compound, source, Pockels coefficient [pm/V]
"Ba2NaNb5O15 (at 633 nm, orthorhombic, r42, high frequency (clamped))", experimental, 75
"KH2PO4 (at 633 nm, r63, 298 K)", experimental, 11
"CdS (at 1150 nm, r33, unclamped)", experimental, 3.2
KH2AsO4 (component printed as r3), experimental, 11.6
"Bi12SiO20 (at 515 nm, r41)", experimental, 4.5
Se (298 K), experimental, 2.5
"ZnTe (F-43m, at 633 nm, zincblende, r41, unclamped)", experimental, 4.04
"LiTaO3 (at 633 nm, trigonal, r13)", experimental, 8.2
"LiNbO3 (at 633 nm, r22, unclamped)", experimental, -6.3
"LiNbO3 (r22, unclamped)", experimental, 6.8
"BaTiO3 (at 546 nm, tetragonal 4mm, r51, 303 K)", experimental, 820
"LiNbO3 (at 633 nm, r33, low frequency, unclamped)", experimental, 30.9